Values from experiment

compound	linear thermal expansion coefficient (measured) [10⁻⁶/K]
SiC (ceramic, highly dense)	5
Al (700 K)	30.7
Be (hcp, 273 to 373 K)	12.3
Au (200 K)	13.7
Li0.05Mg2Al4.05Si4.95O18 (hexagonal cordierite (indialite structure), along c, 298 to 1083 K)	-1.7
B4C (298 to 1273 K)	5.54
CaWO4 (along a, 773 to 1073 K)	13.8
CrSi2 (P6222, C40, 298 to 973 K)	12.9
C (amorphous, glassy carbon, density 1.5 g/cm3, 298 to 1273 K)	2
Na4Zr2Si3O12 (NaSICON, along a, 298 to 1263 K)	0.39
Al2O3 (along c)	7.9
La1.85Sr0.15CuO4 (along c, 293 K)	13
Al (commercial wire, typical value)	24
CaWO4 (I41/a, scheelite, along a, 293 to 793 K)	11.5
Ni3Sn4	14
Cu (commercial purity, 293 to 373 K)	16.6
Pb (commercially pure, approximate, 293 to 373 K)	28.8
PbTi0.48Zr0.52O3 (along 3, 400 K)	2
Al2O3 (R-3c, ceramic, corundum, 99.9% pure, 15-45 um grains, 298 to 673 K)	7.4
CaCO3 (aragonite, along b, 273 to 373 K)	16
Y2.24Gd0.76Fe5O12 (polycrystal, 298 K)	8
CdTe (F-43m, zincblende)	4.67
Rh (500 K)	9.3
TiN (293 K)	6.3